Ba2Pt9B6 has a bandgap of 0 eV. It is a metal. For Bi4B2O9, the bandgap is around 3.02 eV.